Reported measurements

| formula | elastic constant C11 [GPa], measured |
|---|---|
| Au (adiabatic, 298 K) | 193 |
| NH4Cl (cubic, 290 K) | 38.14 |
| MgO (Fm-3m, rock salt, 293 K) | 297.1 |
| KI (298 K) | 27 |
| LiTaO3 (trigonal, 298 K) | 233 |
| ZrB2 (P6/mmm, hexagonal) | 568 |
| Mg (hcp) | 59.3 |
| Mg2SiO4 (forsterite, 1700 K) | 269.8 |
| PbS (Fm-3m, rock salt, 300 K) | 126.1 |
| NaCl (Fm-3m, NaCl type) | 48.6 |
| Ru (hexagonal, 293 K) | 576.3 |
| KBr (298 K) | 34 |
| GaP (F-43m, zinc blende) | 143.9 |
| Si3N4 (ceramic, β, single-crystal constants from X-ray elastic constants via Kröner model, gas-pressure sintered) | 438 |
| LiTaO3 | 229.8 |
| RbTiOPO4 (orthorhombic) | 143 |
| Cu (fcc) | 168.3 |
| InAs (2 K) | 85.4 |
| CsAl(SeO4)2(H2O)12 (alum) | 26.08 |
| GaN (hexagonal) | 390 |
| PbMoO4 (293 K) | 108 |
| SrO (Fm-3m, NaCl type, 298 K) | 173 |
| Ag0.3Zn0.7 (P63/mmc, hcp) | 130 |
| La (Fm-3m, fcc, metastable fcc phase, 298 K) | 34.5 |
| SiO2 (β-SiO2 (hexagonal), 873 K) | 117 |
| K (120 K) | 4.06 |
| CaCO3 (aragonite, 298 K) | 159.58 |
| Bi (301 K) | 63.5 |
| LiAlSi2O6 (spodumene, 298 K) | 245 |
| InSb (400 K) | 63.12 |
| Fe0.92O (wüstite, 298 K) | 245.7 |
| SiC (6H) | 501 |